| compound | microindentation hardness [kgf/mm²], experimental |
|---|---|
| MoSi2 (I4/mmm, tetragonal) | 1260 |
| Cr3C2 (50-100 g load) | 1300 |
| Co (film, hexagonal epsilon, electrodeposited from pyrophosphate bath) | 330 |
| Mo2B5 (hexagonal, 50 g load) | 3220 |
| Fe3C (orthorhombic, 50 g load) | 1340 |
| YB4 | 2850 |
| ZrN0.97 (load 100 g) | 1670 |
| TaC0.73 (load 50 g) | 2170 |
| HfC (face-centred cubic) | 2700 |
| YB6 (ceramic, load 100 g) | 2737 |
| TiN (face-centred cubic) | 1994 |
| W2B (film, boride layer grown on W) | 2000 |
| TiC (1173 K) | 400 |
| W2B (I4/mcm, tetragonal C16 CuAl2-type, 100 g load) | 2350 |
| CuBiS2 (emplectite, natural mineral, mean value) | 203 |
| CuInTe2 (I-42d, chalcopyrite) | 190 |